Measured properties

As measured, TiO2 (for O) is found to have an activation energy of diffusion of 251 kJ/mol.
As measured, Tl (for Ag, 360 to 500 K) is found to have an activation energy of diffusion of 48.2 kJ/mol.